Reported measurements

MoBr3 | measured | formation enthalpy -259 kJ/mol
PtI4 (amorphous) | measured | formation enthalpy -57 kJ/mol
NbCl5 (monoclinic, 298 K) | measured | formation enthalpy -797.5 kJ/mol
PbO2 (298 K) | measured | formation enthalpy -270.1 kJ/mol
Sr(NO3)2 (298 K) | measured | formation enthalpy -975.6 kJ/mol
Li3As | measured | formation enthalpy -340 kJ/mol
Mn3O4 (298 K) | measured | formation enthalpy -1378.8 kJ/mol
CoSO4(H2O)7 (bieberite, 298 K) | measured | formation enthalpy -2986.5 kJ/mol
CaCO3 (α (calcite), 298 K) | measured | formation enthalpy -1208 kJ/mol
K2O (298 K) | measured | formation enthalpy -365.1 kJ/mol
C (Fd-3m, diamond, relative to graphite, 298.15 K) | measured | formation enthalpy 1.8 kJ/mol
FeSi (298 K) | measured | formation enthalpy -80.4 kJ/mol
Ag2O (Pn-3, 298 K) | measured | formation enthalpy -31.1 kJ/mol
NaBO2(H2O)4 (298 K) | measured | formation enthalpy -2176 kJ/mol
NaF (298 K) | measured | formation enthalpy -576.6 kJ/mol
BaPb3 | measured | formation enthalpy -176 kJ/mol